Q: What pressure derivative of the bulk modulus has been measured for Al2O3 (0-1.0 GPa)?
A: 4.3.

Task: give the experimental result for Hg0.8Mn0.2Te (F-43m, zincblende).
Answer: pressure derivative of the bulk modulus 4

Task: give the experimental result for NaBr (isothermal).
Answer: pressure derivative of the bulk modulus 4.2

Q: What pressure derivative of the bulk modulus has been measured for AgI (P63mc, B4 wurtzite, approximate value, 298 K)?
A: 0.

Q: What pressure derivative of the bulk modulus has been measured for HfGeO4?
A: 4.8.

Task: give the experimental result for Si (P63/mmc, hcp, high-pressure phase, extrapolated to zero pressure).
Answer: pressure derivative of the bulk modulus 3.91

Q: What pressure derivative of the bulk modulus has been measured for CsI (isothermal pressure derivative of adiabatic modulus, 298 K)?
A: 5.34.

Q: What pressure derivative of the bulk modulus has been measured for Fe (P63/mmc, hcp, high-pressure phase, extrapolated to zero pressure from 45-135 GPa data, 298 K)?
A: 6.24.

Task: give the experimental result for Mg2SiO4 (Pnma, forsterite (olivine), isothermal, with K = 123 GPa, to 14.9 GPa, 300 K).
Answer: pressure derivative of the bulk modulus 4.3

Task: give the experimental result for InP (F-43m, zincblende).
Answer: pressure derivative of the bulk modulus 4.8

Task: give the experimental result for NaCl (adiabatic modulus).
Answer: pressure derivative of the bulk modulus 5.26

Q: What pressure derivative of the bulk modulus has been measured for FeO (P63/mmc, B8 (NiAs type), nonstoichiometric FexO, high-pressure phase, extrapolated to zero pressure, 900 K)?
A: 4.3.